[lab-measured] Cr3C2 (298 K): formation enthalpy = -23.4 kcal/mol
[lab-measured] CaSO4 (β, soluble): formation enthalpy = -339.4 kcal/mol